Experimental results

By experiment, one obtains for SrBi2Nb2O9 (ceramic, layered perovskite) a ferroelectric Curie temperature of 418 °C.
By experiment, one obtains for Pr2Bi4Ti3Fe2O18 a ferroelectric Curie temperature of 740 °C.
By experiment, one obtains for Sr0.6Ca0.4Bi4Ti4O15 (ceramic, Fe2O3 added) a ferroelectric Curie temperature of 644 °C.
Measurements on Pb0.92La0.08(Zr0.4Ti0.6)0.98O3 (ceramic, temperature of dielectric constant maximum) yield a ferroelectric Curie temperature of 245 °C.
By experiment, one obtains for KNbO3 a ferroelectric Curie temperature of 425 °C.
Measurements on BaTiO3 (tetragonal perovskite, tetragonal to cubic transition on heating) yield a ferroelectric Curie temperature of 123 °C.
Measurements on CsGeCl3 (perovskite) yield a ferroelectric Curie temperature of 155 °C.
Measurements on Tl2Cd2(SO4)3 (cubic I to monoclinic II transition) yield a ferroelectric Curie temperature of -143 °C.
By experiment, one obtains for Pb(Zr0.975Ti0.025)O3 (ceramic, with 1 wt% Nb2O5 added) a ferroelectric Curie temperature of 215 °C.
By experiment, one obtains for BaZr0.05Ti0.95O3 a ferroelectric Curie temperature of 110 °C.
Measurements on PbZr0.54Ti0.46O3 (film, sol-gel film) yield a ferroelectric Curie temperature of 380 °C.
By experiment, one obtains for Bi0.65K0.075Pb0.275Fe0.575Ti0.425O3 (ceramic, perovskite, rhombohedral and tetragonal phases coexist) a ferroelectric Curie temperature of 575 °C.
Measurements on Cd2Nb2O7 (Fd-3m, ceramic, pyrochlore) yield a ferroelectric Curie temperature of -88 °C.
By experiment, one obtains for PbTiO3 (film, sputtered film, amorphous as deposited) a ferroelectric Curie temperature of 490 °C.
By experiment, one obtains for BaTiO3 (perovskite, transition to cubic phase) a ferroelectric Curie temperature of 120 °C.
By experiment, one obtains for BaTiO3 (perovskite, approximate, tetragonal to cubic transition) a ferroelectric Curie temperature of 130 °C.
By experiment, one obtains for LiTaO3 (near-stoichiometric, Li ratio 49.75%) a ferroelectric Curie temperature of 690 °C.
By experiment, one obtains for BaTiO3 (ceramic, 0.05 wt% Er additive) a ferroelectric Curie temperature of 128 °C.
By experiment, one obtains for Na0.5Bi4.5Ti4O15 (ceramic, bismuth layer-structured, m=4) a ferroelectric Curie temperature of 640 °C.
Measurements on Sr4KLiNb10O30 (tetragonal) yield a ferroelectric Curie temperature of 145 °C.
By experiment, one obtains for Bi0.5Na0.5Ti0.97Mn0.03O3 (film, perovskite, permittivity maximum at 100 kHz) a ferroelectric Curie temperature of 362 °C.
Measurements on Gd2(MoO4)3 (improper ferroelectric, first-order transition) yield a ferroelectric Curie temperature of 159 °C.
By experiment, one obtains for PbZr0.44Ti0.48(Ni0.33Sb0.67)0.08O3 (ceramic) a ferroelectric Curie temperature of 225 °C.
Measurements on Pb(Ti0.48Zr0.52)O3 (ceramic, perovskite, tetragonal) yield a ferroelectric Curie temperature of 386 °C.